BaBr2(H2O)2 was studied experimentally, and its density equals 3.872 g/cm³.